Measured properties

Q: What unit cell has been measured for BSr2Ca2Cu3O9 (tetragonal)?
A: a = 3.821 Å, c = 13.854 Å.

Task: give the experimental result for Al45Cr7 (monoclinic).
Answer: unit cell a = 25.256 Å

Q: What unit cell has been measured for Ca10(PO4)6F2 (apatite, prepared at 1000 °C)?
A: a = 9.375 Å, c = 6.88 Å.

Q: What unit cell has been measured for Zr0.91Ce0.09O2 (ceramic, monoclinic, nominal composition, coexisting with tetragonal phase, 298 K)?
A: a = 5.205 Å, b = 5.215 Å, c = 5.378 Å.

Q: What unit cell has been measured for LiAlSi4O10 (petalite)?
A: a = 11.76 Å, b = 5.14 Å, c = 7.62 Å.

Task: give the experimental result for PbCl(SCN) (orthorhombic).
Answer: unit cell a = 10.166 Å, b = 4.255 Å, c = 9.589 Å

Task: give the experimental result for Pu (298 K).
Answer: unit cell a = 6.182 Å, b = 4.826 Å, c = 10.956 Å

Q: What unit cell has been measured for MnFe2O4 (ceramic)?
A: a = 8.425 Å.